Molybdenum(VI) oxide has a band gap of around 3.0 eV. IrMo₃ is a metal (Eg = 0 eV).